## Rh2MnGe
Measured results
Curie temperature: 450 K

## Sr2TiMnO6 (I4/m, double perovskite, approximate)
Measured results
Curie temperature: 40 K

## Co (Fm-3m, fcc)
Measured results
Curie temperature: 1404 K

## EuS (Fm-3m, rocksalt)
Measured results
Curie temperature: 17 K